[measured] CaSO4(H2O)0.52 (hexagonal, doubled a axis, Z = 24): unit cell = a = 13.87 Å, c = 12.72 Å
[measured] RhAs2 (arsenopyrite, 298 K): unit cell = c = 6.13 Å
[measured] BaWO4 (tetragonal): unit cell = a = 5.64 Å, c = 12.7 Å
[measured] Pd0.9Rh0.1H0.74 (powder, β, fcc metal lattice, tritide (H is tritium), unaged, H content estimated from pressure-composition curve, 298 K): unit cell = a = 4.04 Å
[measured] Cu2Mg (cubic): unit cell = a = 7.04 Å
[measured] V0.73C0.27 (hcp (L'3 type), carbon-poor limit of V2C phase): unit cell = a = 2.88 Å, c = 4.55 Å
[measured] ZnO (film, hexagonal, single-crystal film): unit cell = a = 3.26 Å, c = 5.21 Å
[measured] Co(NH3)6(BF4)2 (J1_1 (K2PtCl6 type)): unit cell = a = 11.3 Å
[measured] DyRh4B4 (common stable polymorph, not superconducting): unit cell = a = 5.3 Å, c = 7.4 Å
[measured] LiFeP2O7: unit cell = a = 4.82 Å, b = 8.08 Å, c = 6.94 Å
[measured] Ho2Fe3Si5 (P4/mnc, Sc2Fe3Si5 type): unit cell = a = 10.39 Å, c = 5.44 Å
[measured] B3N3H6 (tetragonal, 160 K): unit cell = a = 5.46 Å, c = 16.32 Å
[measured] CeO2 (face-centred cubic): unit cell = a = 5.41 Å
[measured] Zr (α): unit cell = a = 3.24 Å, c = 5.16 Å
[measured] Al6Na0.67O9.33 (mullite type): unit cell = a = 7.68 Å, b = 7.68 Å, c = 2.92 Å
[measured] SnPS2.86Se0.14 (monoclinic): unit cell = a = 6.54 Å, b = 7.5 Å, c = 9.38 Å
[measured] ZnTe6O13 (86 K): unit cell = a = 10.13 Å, c = 18.95 Å
[measured] GdCu0.75Ni0.25 (FeB type): unit cell = a = 7.03 Å, b = 4.21 Å, c = 5.49 Å
[measured] TmBa2Cu3O7 (orthorhombic): unit cell = c = 11.63 Å
[measured] CuSeO3(H2O)2 (chalcomenite): unit cell = b = 9.12 Å, c = 7.37 Å
[measured] Cu0.02Mg0.98TiO3 (R-3, powder, ilmenite): unit cell = a = 5.05 Å, c = 13.92 Å
[measured] Cu2ZnSnS4 (tetragonal): unit cell = a = 5.43 Å
[measured] EuTaO2N (Pm-3m, cubic perovskite): unit cell = a = 4.02 Å
[measured] MnB2 (hexagonal): unit cell = a = 3.01 Å, c = 3.04 Å
[measured] KAu(NO3)4: unit cell = a = 9.21 Å, b = 7.14 Å, c = 10.04 Å
[measured] ZnAlSe2 (I-42d, chalcopyrite): unit cell = a = 5.53 Å, c = 10.91 Å
[measured] TiAl3 (tetragonal, larger tetragonal cell, rotated 45 degrees from the primitive-axis cell): unit cell = a = 5.43 Å
[measured] Si3N4 (α): unit cell = a = 7.75 Å, c = 5.62 Å
[measured] Ge2Sb2Te5 (hexagonal): unit cell = a = 4.22 Å, c = 17.17 Å
[measured] MnTe2 (Pa-3, C2 (pyrite type)): unit cell = a = 6.95 Å
[measured] Na10Co5Sn5S20(H2O)34 (triclinic, 203 K): unit cell = a = 14.71 Å, b = 14.38 Å, c = 17.14 Å
[measured] Cu3N (ReO3 type): unit cell = a = 3.81 Å